Experimental results

[lab-measured] SiO2 (amorphous, glass, 1271 K): shear modulus = 33.57 GPa